Experimental results

## FeCl2 (enthalpy term of linear free energy of melting)
Experimental results
heat of fusion: 43.01 kJ/mol

## ZnI2
Experimental results
heat of fusion: 18.83 kJ/mol

## Re (P63/mmc, hcp (A3))
Experimental results
heat of fusion: 38 kJ/mol

## U
Experimental results
heat of fusion: 9.14 kJ/mol